Values from experiment

[measured] Mg7Si8O22(OH)2 (at 589 nm, anthophyllite, synthetic end-member, middle principal value): refractive index = 1.602